Laboratory data

compound, source, density [g/cm³]
Ca3(AsO4)2 (298 K), lab-measured, 3.6
(H3O)2(UO2AsO4)2(H2O)6 (troegerite), lab-measured, 3.3
RuBr3, lab-measured, 5.42
MgSO4(H2O)7 (epsomite), lab-measured, 1.678
LiFePO4 (triphyline), lab-measured, 3.58
PuBr3 (orthorhombic), lab-measured, 6.71
"NaAlSi3O8 (albite, mean value for mineral)", lab-measured, 2.61
"ThS (Fm-3m, NaCl type, X-ray density)", lab-measured, 9.54
"NaCl (Fm-3m, halite, from X-ray cell)", lab-measured, 2.166
"ZnS (F-43m, sphalerite, from specific gravity, natural gem material)", lab-measured, 4.09
Pb(Zn0.33Nb0.67)O3 (perovskite-type), lab-measured, 8.534
CrB2 (hexagonal), lab-measured, 5.2
Al2Be3Si6O18 (beryl), lab-measured, 2.641
"USi (ζ, orthorhombic)", lab-measured, 10.4
LiCoO2, lab-measured, 5.1
MoB2, lab-measured, 7.7
Mn3(PO4)2(H2O)3 (reddingite), lab-measured, 3.1
"NiO (Fm-3m, halite, calculated from molar volume)", lab-measured, 6.85
"Pb4Sb2S7 (meneghinite, synthetic, from specific gravity)", lab-measured, 6.296
"LiI (Eu-doped, lithium-6 isotope)", lab-measured, 4.08
"NH4MnO4 (orthorhombic, 283 K)", lab-measured, 2.208
"GaGeTe (rhombohedral, calculated from lattice parameters)", lab-measured, 5.46
"Ca(NO2)2(H2O) (hexagonal, 293 K)", lab-measured, 2.23
Cu (99.9% pure), lab-measured, 8.9